Experimental results

composition, source, isomer shift [mm/s]
"FeOOH (akaganeite, relative to Fe foil, for Fe, 4.2 K)", experimental, 0.5